Measurements on KCa2Nb3O10 yield a unit cell of a = 7.742 Å, b = 7.771 Å, c = 14.859 Å.
By experiment, one obtains for HoZn (Pm-3m, CsCl type) a unit cell of a = 3.547 Å.
Measurements on NiSbS (F1 type) yield a unit cell of a = 5.91 Å.
Measurements on Ba2NdRuO6 (perovskite, pseudo-cubic simple perovskite subcell) yield a unit cell of a = 4.235 Å.
By experiment, one obtains for La (Im-3m, γ, bcc, above 865 C) a unit cell of a = 4.26 Å.
Measurements on Zr (P63/mmc, hcp) yield a unit cell of a = 3.22 Å, c = 5.123 Å.
By experiment, one obtains for Ar (Fm-3m, fcc, 34 K) a unit cell of a = 5.32 Å.
By experiment, one obtains for UCu3Mn2Al7 (polycrystal) a unit cell of a = 8.775 Å, c = 5.086 Å.
By experiment, one obtains for Mn(NH3)6I2 (J1_1 (K2PtCl6 type)) a unit cell of a = 11.06 Å.
By experiment, one obtains for K3Ir(NO2)6 a unit cell of a = 10.6 Å.
By experiment, one obtains for EuHo2S4 (CaFe2O4 type) a unit cell of a = 11.86 Å.
By experiment, one obtains for Ti35Mn42V23 (P63/mmc, C14 Laves) a unit cell of a = 4.908 Å, c = 7.998 Å.
Measurements on ZnO (P63mc, wurtzite, bulk reference value) yield a unit cell of a = 3.25 Å, c = 5.207 Å.
By experiment, one obtains for CoAsS (cobaltite) a unit cell of a = 5.6 Å.
Measurements on BaNa2(NHSO3)2 yield a unit cell of a = 9.36 Å, b = 5.883 Å.
Measurements on Cu (Fm-3m, A1) yield a unit cell of a = 3.613 Å.